| Material | $E_g$ (eV) |
|---|---|
| rubidium bromide (RbBr) | 7.4 |
| RbGaGeS4 | 3.26 |